compound & method & core-level binding energy [eV] \\
\hline
Al2O3 (2p, for Al) & experiment & 74 \\
Ni2O3 (1s, for O) & experiment & 530 \\